According to lab measurements, Al0.48In0.52As (film, MBE-grown, with Al) has a Schottky barrier for electrons of 0.69 eV.
According to lab measurements, GaAs (after furnace anneal, reacted interface, ideality factor 1.19, with TiSi2.9) has a Schottky barrier for electrons of 0.79 eV.